Values from experiment

formula	activation energy of diffusion (experimental) [kJ/mol]
Fe (α, for Fe)	289
Al0.5849Zn0.4151 (polycrystal, for Zn, 585 to 782 K)	104
MgAl2O4 (for O)	443
Al (0.022 at% Be, for Be, 773 to 908 K)	169
U (γ, chemical diffusion, up to solubility limit, for Fe, 1063 to 1273 K)	134
Zr (β, chemical diffusion, for N, 1193 to 1913 K)	129
Sn (for In, along c, 453 to 494 K)	107
Fe (γ, approximate value, for Mn)	277
Al2O3 (for Al)	477
Pr7O12 (for O, 1103 to 1203 K)	76
Cr2O3 (polycrystal, α, for O, 1373 to 1723 K)	422
Ti (β, for Ti, 1173 to 1813 K)	131
TiCuH0.96 (crystalline hydride, for H)	84
Cu0.99Si0.01 (interdiffusion, for Si, 973 to 1078 K)	175
Al2O3 (polycrystal, for Ce, 1473 to 1773 K)	464
Zr (Im-3m, polycrystal, β, for Rb, 1153 to 1303 K)	154
Ti (P63/mmc, α, approximate, for Ni)	110
Ni0.8Cr0.2 (for Cr)	283
Al2O3 (ceramic, tritium, Lucalox ceramic, for H, 873 to 1273 K)	175
Si (polycrystal, substitutional dopant, for Ga)	313
Ca (for Ni, 823 to 1073 K)	121
Al (Fm-3m, fcc, for Al)	123
SiO2 (β quartz, tritium tracer from THO, 3.27E-5 OH/SiO2, for H, along c)	100
Au (for Ag)	177
Ni (Fm-3m, fcc, for H)	36
Ta (Im-3m, bcc, for C)	162
U (for Fe, 1060 to 1263 K)	50
Ni (polycrystal, for Ni, 1323 to 1633 K)	285
Fe (Im-3m, α, bcc, for Fe, 1081 to 1157 K)	240
Co0.572Ga0.428 (polycrystal, for Ga, 1193 to 1345 K)	276
Al (interdiffusion, 0-0.5 at.% Si, for Si, 617 to 904 K)	124
Pb0.255Tl0.745 (polycrystal, for Pb, 479 to 596 K)	112